Reported measurements

## Na6Be2O5 (tetragonal)
Measured results
density: 2.38 g/cm³

## Pb12.65Sb11.35S28.35Cl2.65 (monoclinic, calculated from X-ray cell)
Measured results
density: 6.032 g/cm³

## CoCl2 (R-3m)
Measured results
density: 3.356 g/cm³

## HgI2 (β, orthorhombic)
Measured results
density: 6.094 g/cm³

## Li2SO4(H2O) (300 K)
Measured results
density: 2.05 g/cm³

## NaAlSi3O8 (albite (low), 293 K)
Measured results
density: 2.62 g/cm³

## Cu0.335Se0.582(HSeO3)2CuCl3(H2O)3 (Pna21, X-ray density, 296 K)
Measured results
density: 3.149 g/cm³

## Na8(Al6Si6O24)(HS)2 (sapozhnikovite, directly measured)
Measured results
density: 2.25 g/cm³